Values from experiment

Experiment gives Tb (4s, exchange-split, for Tb) a core-level binding energy of 396 eV. Experiment gives BaWO4 (powder, 3d3/2, for Ba) a core-level binding energy of 794.42 eV. Experiments find that Ga2Te3 (2p3/2, for Ga) has a core-level binding energy of 1117.8 eV. Experiment gives Co (3p (M2,3), for Co) a core-level binding energy of 59 eV. Experiment gives SrTi0.9Fe0.1O3 (film, perovskite, 2p3/2, component assigned to possible Fe4+, nominal composition, for Fe) a core-level binding energy of 711.6 eV. Experiments find that Hf0.37Ti0.75O2 (film, 2p1/2, PEALD film with C and Cl residue, for Ti, 298 K) has a core-level binding energy of 464.23 eV. Experiment gives ZnS (2p, sulphide layer formed on smithsonite by Na2S treatment, for S) a core-level binding energy of 162.1 eV. Experiment gives BaCe0.90Pd0.10O3 (perovskite, Pd 3d5/2, oxygen-deficient (3-δ), calcined at 1000 °C, for Pd) a core-level binding energy of 337.7 eV. Experiments find that Na2MoO4 (3s, for Mo) has a core-level binding energy of 510 eV. Experiment gives ZnO (P63mc, film, wurtzite, O 1s, lattice oxygen component, C 1s reference at 285.0 eV, nanostructured film, for O) a core-level binding energy of 530.2 eV. Experiments find that Zr2Ni (3d5/2, relative to Fermi level, for Zr) has a core-level binding energy of 179 eV. Experiments find that As2O3 (2p3/2, for As) has a core-level binding energy of 1326.4 eV. Experiments find that Ni (3p1/2, relative to Fermi level, for Ni) has a core-level binding energy of 68 eV. Experiments find that Na2TeO4 (3p1/2, for Te) has a core-level binding energy of 875 eV. Experiment gives Ge (3s, relative to valence band top, for Ge) a core-level binding energy of 180.1 eV. Experiment gives TiO2 (2p, lower-energy peak of doublet, for Ti) a core-level binding energy of 459.36 eV.